Laboratory data

composition	static permittivity (lab-measured)
Ba0.94Ca0.06Ti0.925Zr0.075O3 (ceramic, rhombohedral-orthorhombic phase boundary, 298 K)	1800
ZnO (P63mc, wurtzite, along c, 300 K)	9
NaBr (temperature doubtful, printed as about 20 K)	5.99
BN (polycrystal, CVD ceramic, along c, 298 K)	3.4
CaZr0.2Ti0.8O3 (ceramic, at microwave frequency)	153
Pb(Mg0.3333Nb0.6667)0.67Ti0.33O3 (clamped (constant strain), small signal, poled, along c)	679
GaAs (F-43m, zincblende, constant stress)	12.5
Ca3TaGa3Si2O14 (langasite structure, ordered, component 11, along a, 298 K)	18.2
Be3Al2Si6O18 (beryl, at 7 kHz, in the basal plane, 297 K)	6.86
SiO2 (approximate value)	4
Ba4Nd8.333YbTi18O54 (ceramic, at microwave frequency)	78.4
Ce2(SO4)3(H2O)9 (P63/m, at 1 kHz, along c)	16
Al2O3 (ceramic, 99.5% pure substrate, density 3.85 g/cm3, at 1 MHz, 298 K)	10
Pb0.35Ca0.15La0.5Mg0.5Nb0.5O3 (ceramic, microwave frequency)	50
PbZrO3	110
SiO2 (amorphous, fused quartz, at 2.45 GHz, 298 K)	3.8
PbSe (Fm-3m, halite)	280
AlN (polycrystal, at 1 MHz, approximate)	9
La(Zn0.5Ti0.5)O3 (ceramic, perovskite, at microwave frequencies, sol-gel powder sintered at 1350 C)	30
GaN (0.1-4 THz, free-carrier part removed by Drude fit, in the basal plane)	9.4
Pb0.98La0.02(Zr0.65Ti0.35)0.995O3 (ceramic)	650
LiNbO3 (low frequency, unclamped, in the basal plane)	78
Li2SO4(H2O) (tensor component 33)	6.5
BeO (99.5% pure, at 1 MHz)	6.4
BaTiO3 (ceramic, poled, eps33, typical value)	1700
LaLuO3 (amorphous, film, approximate, annealed at 800 C for 5 min)	30
Pb0.45Ca0.55(Fe0.5Nb0.5)O3 (ceramic, microwave frequency)	92.55
ZrO2 (film)	20
PbZr0.55Ti0.45O3 (film, rhombohedral perovskite, [100]-oriented film, 600 nm thick, along [100])	1040
LiTaO3 (Y cut, Z propagation, surface-wave orientation)	47
Ba4Nd8.4Bi0.933Ti18O54 (ceramic, at microwave frequencies)	90.71
BN (P63/mmc, ceramic, h-BN, hot isostatically pressed, 0.1 mass% B2O3, density 2.2 g/cm3, 298 K)	5.4